Laboratory data

formula	electron mobility (experimental) [cm²/(V s)]
CdS	440